For gadolinium disilicide, the band gap is zero.

CeRh₂Si₂ is a metal (E_g = 0 eV).